| compound | saturation moment per atom [μB], measured |
|---|---|
| SmOs2Zn20 (Fd-3m, powder, CeCr2Al20 type, approximate, from M(H) at 2 K, 2 K) | 0.0335 |
| CuMg0.5Mn1.5O4 (spinel, treated at 900 C in O2, furnace cooled, 4.2 K) | 0.399 |
| TmFe2H4.3 (powder, at 120 kOe, 4.2 K) | 0.884 |
| Fe2.5Cr0.5Al0.5Si0.5 (spontaneous magnetisation, 10 K) | 0.775 |